formula, source, magnetic order
Fe(OH)2 (planar), lab-measured, antiferromagnetic
Ba3Co2Fe24O41 (Z-type hexagonal ferrite), lab-measured, ferrimagnetic
K2Mn0.977Fe0.023F4, lab-measured, antiferromagnetic
V2O3 (monoclinic), lab-measured, antiferromagnetic
"SrFe0.8Co0.2O2.5 (powder, brownmillerite, moments along c axis)", lab-measured, antiferromagnetic
Cu(NH4)2Br4(H2O)2, lab-measured, ferromagnetic
Er0.75Pr0.25 (polycrystal), lab-measured, ferromagnetic
"Er2Ru2O7 (Fd-3m, pyrochlore)", lab-measured, antiferromagnetic
"MnS (F-43m, ZnS type (zincblende), fcc type 3)", lab-measured, antiferromagnetic
"Bi0.9Ba0.1Fe0.9Mn0.1O3 (rhombohedral, mechanosynthesis, 1 um grains)", lab-measured, antiferromagnetic
"CoCO3 (R-3c, with weak ferromagnetism)", lab-measured, antiferromagnetic
"EuC6 (stage 1 graphite intercalation compound, αβ stacking, frustrated triangular Eu lattice, spins in plane)", lab-measured, antiferromagnetic
YFe2O3.91, lab-measured, ferrimagnetic
MnB (crystalline state), lab-measured, ferromagnetic
Dy2Fe14BH4.6, lab-measured, ferrimagnetic
LuNiO3 (perovskite), lab-measured, antiferromagnetic